formula, source, saturation magnetostriction [10⁻⁶]
"Ni (along [111], 298 K)", experimental, -27
"Co0.3Zn0.2Fe2.2O4 (along [100], 298 K)", experimental, -210
"Fe74Cr3Ru3P13C7 (amorphous, melt-quenched ribbon, 298 K)", experimental, 16
"TlMnF3 (antiferromagnetic state, along [100], 4.2 K)", experimental, -3.2
"Gd3Fe5O12 (garnet, along [100], 298 K)", experimental, 0
"Co (polycrystal, at 900 Oe)", experimental, -62
"Ni (fcc, along [111], 298 K)", experimental, -24.3
"Ti0.56Fe2.44O4 (spinel, along [100], 80 K)", experimental, 990
"CoFe2O4 (Fd-3m, polycrystal, spinel, non-oriented)", experimental, -230
"Fe3O4 (Fd-3m, spinel, along [100], 298 K)", experimental, -19
CrO2 (298 K), experimental, 3
"Fe (approximate, rounded value, along [111])", experimental, -20